Measured properties

When SeF6 (triple point, under own vapour pressure) is measured, the melting point is -34.6 °C.

Researchers measured HgK (congruent melting not certain) and found that its melting point is 178 °C.

Researchers measured Cr2O3 (rhombohedral) and found that its melting point is 2343 °C.

When SOCl2 is measured, the melting point is -105 °C.

When Nb5Si3 (congruent) is measured, the melting point is 2480 °C.

When SO2F2 is measured, the melting point is -135.8 °C.

When Ge (cubic) is measured, the melting point is 940 °C.

Researchers measured CdYb2S4 (Fd-3m, spinel) and found that its melting point is 1600 °C.

When Pd0.603Ag0.397 (solidus temperature) is measured, the melting point is 1338 °C.

When ZrC0.97 (Fm-3m, B1) is measured, the melting point is 3420 °C.

When W5Si3 (tetragonal, T1) is measured, the melting point is 2320 °C.

Researchers measured Ce2S3 and found that its melting point is 1840 °C.

Researchers measured Ir (Fm-3m, fcc) and found that its melting point is 2455 °C.

Researchers measured CsI3 (incongruent) and found that its melting point is 207.5 °C.

Researchers measured Tl3TaS4 (I-43m) and found that its melting point is 550 °C.

Researchers measured Mg3(VO4)2 and found that its melting point is 1191 °C.

Researchers measured Li2SiO3 and found that its melting point is 1204 °C.

When Pt0.826Rh0.174 is measured, the melting point is 1860 °C.

Researchers measured Li3Hg (approximate) and found that its melting point is 375 °C.

Researchers measured YC and found that its melting point is 1949 °C.

Researchers measured FeO (Fm-3m, wüstite, actual composition about Fe0.95O) and found that its melting point is 1369 °C.

Researchers measured Sb (metallic, hexagonal) and found that its melting point is 630 °C.

Researchers measured ThOSe (P4/nmm, PbFCl type) and found that its melting point is 2200 °C.

Researchers measured Au0.850Ni0.150 and found that its melting point is 1020 °C.